According to lab measurements, CuSbS2 (film, chalcostibite) has an ionisation energy of 4.98 eV.